Laboratory data

composition, source, breakdown field [kV/cm]
"SrTiO3 (film, thin film on La0.67Sr0.33MnO3)", measured, 6800
"(Na0.2Bi0.2Ca0.2Sr0.2Ba0.2)TiO3 (ceramic, relaxor ferroelectric)", measured, 110
"Al2O3 (ceramic, approximate, 50 Hz rms, insulating washer)", measured, 200
"CaTiO3 (ceramic, spark plasma sintered, fine-grained)", measured, 910
"InP (field at ionization coefficient 1e4 per cm, 300 K)", measured, 480
"BN (amorphous, film, 80-180 nm film deposited at 600 C, probably too low from Joule heating, 298 K)", measured, 4000
PbHfO3 (film), measured, 1300
"Ba0.7Sr0.3TiO3 (ceramic, tetragonal perovskite, at 10 Hz, 298 K)", measured, 60.4
"Al2O3 (ceramic, dense, 99.5% Al2O3, 298 K)", measured, 152
"SiO2 (amorphous, fused quartz, uniform field, approximate value)", measured, 300
Pb0.9La0.1(Zr0.52Ti0.48)O3 (film), measured, 2500
"BeO (ceramic, substrate ceramic)", measured, 100